composition & method & unit cell \\
\hline
Be2C (cubic) & experiment & a = 4.34 Å \\
U2Tc (monoclinic, U2Re type) & experiment & a = 13.407 Å \\
HgI2 (yellow, HgBr2 type, orthorhombic) & experiment & b = 7.432 Å \\
In2S3 (film, cubic, Sn-doped, Sn:In 0.5% in spray solution, 298 K) & experiment & a = 10.692 Å \\
NH4AlSi3O8(H2O)0.5 (high sanidine, 298 K) & experiment & a = 8.804 Å, b = 13.024 Å, c = 7.183 Å \\
Ni50Mn37Sb13 (4O martensite) & experiment & a = 8.553 Å, b = 5.59 Å, c = 4.342 Å \\
CsTiOAsO4 & experiment & b = 6.863 Å \\
AgNO2 (orthorhombic) & experiment & a = 3.53 Å, b = 5.17 Å, c = 6.17 Å \\
DyH3 (hexagonal, H/M 2.9-3.0) & experiment & c = 6.615 Å \\
Sr10(PO4)6F2 (P63/m, apatite) & experiment & a = 9.719 Å \\
GdCoGa (TiNiSi type) & experiment & a = 7.152 Å, b = 4.433 Å, c = 6.982 Å \\
Mg7Gd (β' orthorhombic, precipitate in Mg alloy) & experiment & a = 6.5 Å, b = 22.7 Å, c = 5.2 Å \\
I5AsF6 & experiment & a = 10.529 Å, b = 18.568 Å, c = 8.32 Å \\
CuInS2 (I-42d, chalcopyrite) & experiment & a = 5.51 Å \\
LiCoO2 (layered) & experiment & a = 2.805 Å, c = 14.06 Å \\
CoSi (P213, B20) & experiment & a = 4.444 Å \\
CrN (fcc) & experiment & a = 4.15 Å \\
Bi2Pb0.3Sr2Ca2Cu3O10.2347 (ceramic, Bi-2223, orthorhombic, nominal composition, sample 80% Bi-2223 with Bi-2212, sintered at 830 C) & experiment & a = 5.365 Å, b = 5.454 Å, c = 37.212 Å \\
Ba(Zn0.5Os0.5)O3 (perovskite, (NH4)3FeF6 type) & experiment & a = 8.095 Å \\
SmGa2S4 (orthorhombic, subcell) & experiment & a = 10.28 Å, b = 10.42 Å, c = 6.16 Å \\
Si (powder, unannealed powder, 298 K) & experiment & a = 5.431 Å \\
NaY3SiS7 (hexagonal) & experiment & a = 9.766 Å, c = 5.706 Å \\
Cs2CrCl4 (I4/mmm, K2MgF4 type) & experiment & a = 5.215 Å, c = 16.46 Å \\
ZnS (hexagonal, 299 K) & experiment & a = 3.823 Å, c = 6.261 Å \\